Experimental results

CoO (adiabatic, 298 K) | measured | bulk modulus 183 GPa